Al0.2Ga0.8Sb's forbidden gap is about 0.94 eV.

CuAl0.5Ga0.5Se2 is known to have a forbidden gap of 2.21 eV.